| compound | density [g/cm³], experimental |
|---|---|
| Br2 (solid, 249.65 K) | 3.949 |
| Ce3Fe0.5SnS7 (hexagonal, calculated from lattice parameters) | 4.878 |
| Ba2Ni2Fe12O22 (Y-type hexaferrite) | 5.4 |
| CaMoO4 (powellite) | 4.3 |
| Gd21Co79 (amorphous) | 8.7 |
| Cr (293 K) | 7.18 |
| MgAl2(PO4)2(OH)2 (lazulite, mineral specific gravity) | 3.05 |
| LiLuF4 (I41/a, scheelite) | 6.19 |
| Pr (Im-3m, β, bcc (tungsten type), high-temperature phase, above 792 C) | 6.64 |
| MgSiO3 (ilmenite) | 3.81 |
| CrCl2 (298 K) | 2.9 |
| Pt0.826Rh0.174 (10 wt% Rh) | 20 |
| Ca2Al(OH)6(SO4)0.5(H2O)3 (R-3, kuzelite) | 2.02 |
| MgSiO3 (Pnma, perovskite, from X-ray cell) | 4.107 |
| S (monoclinic, specific gravity 60/60 F, 289 K) | 1.96 |
| Ca4Si3O9(OH)2 (P-1, foshagite, calculated from X-ray cell) | 2.74 |